Values from experiment

Experiments find that SiC (ceramic, highest measured for ceramic, 298 K) has a thermal conductivity of 270 W/(m K).